Reported measurements

Na (Im-3m, bcc, enthalpy of sublimation) | measured | cohesive energy 1.13 eV per atom
NaI | measured | cohesive energy 2.6 eV per atom
HgS (298 K) | measured | cohesive energy 2.04 eV per atom
Au | measured | cohesive energy 3.81 eV per atom
Sc2S3 | measured | cohesive energy 5.71 eV per atom
Kr (fcc, sublimation energy, Einstein model analysis) | measured | cohesive energy 0.12 eV per atom
Ag | measured | cohesive energy 2.85 eV per atom
I (at 298.15 K or melting point, whichever is lower) | measured | cohesive energy 1.11 eV per atom
FeI2 | measured | cohesive energy 2.47 eV per atom
Cr2Se3 | measured | cohesive energy 3.47 eV per atom
Pu2C3 (cubic, atomization energy from thermochemical data at 298 K, 298 K) | measured | cohesive energy 6.15 eV per atom
W (298 K) | measured | cohesive energy 8.67 eV per atom
Fe | measured | cohesive energy 4.1 eV per atom
Sn (α) | measured | cohesive energy 3.12 eV per atom
KCl | measured | cohesive energy 3.45 eV per atom
In2O3 | measured | cohesive energy 4.46 eV per atom